CuK2(SO4)2(H2O)6 (from Curie constant, for Cu) was studied experimentally, and its effective paramagnetic moment equals 1.89 μB.

Sm2(SO4)3(H2O)8 (from susceptibility at a single temperature, diamagnetic correction applied, for Sm, 297.3 K) was studied experimentally, and its effective paramagnetic moment equals 1.66 μB.

As measured, MnO (for Mn) is found to have an effective paramagnetic moment of 5.9 μB.

K2Mn(SO4)2(H2O)6 (for Mn, 80 K) was studied experimentally, and its effective paramagnetic moment equals 5.92 μB.

KWF6 (at room temperature, for W, 298 K) was studied experimentally, and its effective paramagnetic moment equals 0.51 μB.

As measured, EuFe4As12 (Im-3, filled skutterudite, for Eu) is found to have an effective paramagnetic moment of 6.93 μB.

Cs2CrBr4 (room-temperature value, not Curie-Weiss fit, for Cr, 295 K) was studied experimentally, and its effective paramagnetic moment equals 5 μB.

As measured, TlCrSe2 (powder, for Cr) is found to have an effective paramagnetic moment of 3.71 μB.